composition	birefringence (experimental)
Be3Al2Si6O18 (at 589 nm, beryl, aquamarine variety)	0.004